Ba2TmCu3O7 (one rounded value for the whole rare-earth series) was studied experimentally, and its superconducting temperature equals 90 K.